{"formula": "As2S3 (amorphous, at 4000 nm, type B glass)", "source": "experimental", "refractive index": 2.39}
{"formula": "AlO(OH) (Cmcm, at 589 nm, boehmite, least principal value)", "source": "experimental", "refractive index": 1.649}
{"formula": "CaTiSiO5 (at 589 nm, titanite, least principal value)", "source": "experimental", "refractive index": 1.9}
{"formula": "NH4Eu(SO4)2(H2O)4 (n_x of biaxial crystal, least principal value)", "source": "experimental", "refractive index": 1.535}